Reported measurements

compound, source, superconducting temperature [K]
"Mo0.59C0.41 (Fm-3m, α, B1 (NaCl type), onset; nominal composition; small amount of η phase)", experimental, 12.3